By experiment, one obtains for Si3N4 (amorphous, film, LPCVD, 4-8 at.% H) a linear thermal expansion coefficient of 1.6 10⁻⁶/K. By experiment, one obtains for TaB2 (hexagonal, 293 to 1273 K) a linear thermal expansion coefficient of 5.1 10⁻⁶/K. Measurements on Li2Al2Si2O8 (β-eucryptite, 298 to 1273 K) yield a linear thermal expansion coefficient of -6.2 10⁻⁶/K. By experiment, one obtains for SnO2 (average over axes, 300 K) a linear thermal expansion coefficient of 3.4 10⁻⁶/K.